Values from experiment

compound, source, Debye temperature [K]
"Ti (Debye fit to heat capacity where Cv is about half the Dulong-Petit value, calorimetric)", experimental, 380
"K (for T near half the Debye temperature, calorimetric)", experimental, 100
"KBr (Fm-3m, NaCl structure, low-temperature limit, calorimetric, 0 K)", experimental, 174
Au (from Mössbauer recoilless fraction), experimental, 168
Pa (calorimetric), experimental, 180
Sc, experimental, 360
"Pb (Debye fit to heat capacity where Cv is about half the Dulong-Petit value, calorimetric)", experimental, 88
"Sm0.91Y0.09S (black phase, calorimetric)", experimental, 268
"Rb (for T near half the Debye temperature, calorimetric)", experimental, 60
"Hf (specific heat is anomalous, calorimetric)", experimental, 213
"La (α, value at 0 K, calorimetric)", experimental, 150
"GaSb (F-43m, sphalerite, at 80 K)", experimental, 270
Pd (from the -2 moment of the phonon spectrum (Debye-Waller type)), experimental, 272
"NaI (Fm-3m, NaCl type, from X-ray Debye-Waller factors, diffraction)", experimental, 144
"MoC0.5 (β, hexagonal, calorimetric)", experimental, 531
"Re (P63/mmc, hcp)", experimental, 415